Laboratory data

[lab-measured] Fe (293 K): thermal conductivity = 0.72 W/(cm K)